Experimental results

Co72.5Si12.5B15 (amorphous, as-quenched wire) by measurement -> saturation magnetostriction -5.6 10⁻⁶